Values from experiment

compound, source, density [g/cm³]
B4C (theoretical density), lab-measured, 2.52
"K2(UO2)2(VO4)2(H2O)3 (carnotite, specific gravity, water content variable)", lab-measured, 4.6
Sr(Co0.33Sb0.67)O3 (perovskite-type), lab-measured, 6.161
"Fe3O4 (Fd-3m, magnetite, specific gravity, rounded to integer)", lab-measured, 5
"SiO2 (P63/mmc, β-tridymite, 678 K)", lab-measured, 2.192
"Al2O3 (R-3c, corundum, ruby, 0.05 wt% Cr2O3, 298 K)", lab-measured, 3.98
"Nb2N (β, hexagonal, L'3 type, calculated from X-ray lattice constants)", lab-measured, 8.31
"Al(OH)3 (gibbsite, given as specific gravity)", lab-measured, 2.42
"K2ReCl6 (Fm-3m, J1_1 type)", lab-measured, 3.32
"CuS (covellite, specific gravity of mineral)", lab-measured, 4.6
"TiO2 (P42/mnm, rutile)", lab-measured, 4.22
KInSn2S6 (trigonal), lab-measured, 3.498
"Rb4GeP4Se12 (orthorhombic, from X-ray cell)", lab-measured, 3.893
"Se (β, monoclinic)", lab-measured, 4.39
"CuSeO3(H2O)2 (P212121, chalcomenite)", lab-measured, 3.322
"FeS2 (Pa-3, pyrite, specific gravity of mineral)", lab-measured, 5.1
Ca3Al2(SiO4)3 (grossularite (garnet)), lab-measured, 3.53
Rh (printed as specific gravity), lab-measured, 12.5
"HgIn2S4 (Fd-3m, spinel)", lab-measured, 5.79
"Lu2SiO5 (C2/c, Ce-doped, from X-rays, 298 K)", lab-measured, 7.435
NiCl2 (hexagonal), lab-measured, 3.51
CeCa(CO3)2F (synchysite), lab-measured, 3.9
"Li2B4O7 (I41cd, diomignite, natural mineral)", lab-measured, 2.437
"FeOOH (β, akaganeite)", lab-measured, 3.6
Ag2S (argentite), lab-measured, 7.125
"Sr2SiO4 (Pnma, orthorhombic)", lab-measured, 4.506
"Zn3As2 (P42/nmc, D5_9, tetragonal)", lab-measured, 5.578
CoBr2 (298 K), lab-measured, 4.909
Gd2O3 (approximate), lab-measured, 7.4
Dy (293 K), lab-measured, 8.531
"Mn2SiO4 (Pnma, olivine, 298 K)", lab-measured, 4.129
"CsBF4 (Pnma, barite type)", lab-measured, 3.305